Reported measurements

When Cu (polycrystal, for Tb, 1043 to 1253 K) is measured, the activation energy of diffusion is 27.45 kcal/mol.
Researchers measured Ta (polycrystal, for O, 313 to 433 K) and found that its activation energy of diffusion is 25.45 kcal/mol.
Researchers measured Ti (polycrystal, β, lower-energy term of two, for Co, 1173 to 1873 K) and found that its activation energy of diffusion is 30.6 kcal/mol.
Researchers measured Nb0.78U0.22 (γ, chemical interdiffusion, for Nb, 1673 to 1873 K) and found that its activation energy of diffusion is 73.5 kcal/mol.
Researchers measured Al (polycrystal, for Al, 723 to 923 K) and found that its activation energy of diffusion is 34 kcal/mol.
Researchers measured AgAl11O17 (β-alumina, M+ self-diffusion, ideal formula, actual has excess M+, for Ag, in the basal plane, 473 to 673 K) and found that its activation energy of diffusion is 4.05 kcal/mol.
Researchers measured Zr (Im-3m, β (bcc), high-temperature term of two-exponential fit, for Zr) and found that its activation energy of diffusion is 65.2 kcal/mol.
When Ca2SiO4 (α', for Ca) is measured, the activation energy of diffusion is 65 kcal/mol.
Researchers measured Pd0.5Ag0.5 (foil not annealed, for D) and found that its activation energy of diffusion is 7.5 kcal/mol.
When Ag2S (β (monoclinic, low-temperature), for S) is measured, the activation energy of diffusion is 26.3 kcal/mol.
Researchers measured Fe (polycrystal, α, for Fe, 1133 to 1173 K) and found that its activation energy of diffusion is 57.3 kcal/mol.
Researchers measured Fe2SiO4 (Fe-Mg interdiffusion, for Mg, along c, 1173 to 1373 K) and found that its activation energy of diffusion is 49.8 kcal/mol.
When Ti (Im-3m, polycrystal, β, higher-energy term of two listed, for Ti, 1173 to 1813 K) is measured, the activation energy of diffusion is 60 kcal/mol.
When C (for Ni, in the basal plane, 813 to 1193 K) is measured, the activation energy of diffusion is 47.2 kcal/mol.
When Sn (for Zn, in the basal plane, 408 to 496 K) is measured, the activation energy of diffusion is 21.3 kcal/mol.
Researchers measured Zr (Im-3m, polycrystal, β, for Co, 1193 to 1873 K) and found that its activation energy of diffusion is 21.82 kcal/mol.
When Be (polycrystal, for P, 1223 to 1513 K) is measured, the activation energy of diffusion is 91.2 kcal/mol.
Researchers measured Ti (polycrystal, β, high-energy term of two-exponential fit, for Mo, 1173 to 1923 K) and found that its activation energy of diffusion is 65 kcal/mol.
Researchers measured SiO2 (quartz, anhydrous, gas exchange, for O) and found that its activation energy of diffusion is 53 kcal/mol.
Researchers measured Mo0.44W0.56 (polycrystal, for Mo, 2173 to 2673 K) and found that its activation energy of diffusion is 107 kcal/mol.
When Ni (polycrystal, for Cu, 1323 to 1633 K) is measured, the activation energy of diffusion is 61.7 kcal/mol.
Researchers measured Al2O3 (polycrystal, for Am, 1473 to 1703 K) and found that its activation energy of diffusion is 135 kcal/mol.
When In (for In, along a, 312 to 417 K) is measured, the activation energy of diffusion is 18.7 kcal/mol.
When Fe0.9016Mn0.0984 (polycrystal, fcc, for Ni) is measured, the activation energy of diffusion is 63.9 kcal/mol.